Reported measurements

[lab-measured] TbCo4B: Curie temperature = 455 K
[lab-measured] Fe (monolayer, bcc, 1 monolayer epitaxial on W(110)): Curie temperature = 220 K
[lab-measured] Fe8Ga11: Curie temperature = 750 K
[lab-measured] Sm1.1Dy1.9Fe4.2Ga0.8O12: Curie temperature = 350 K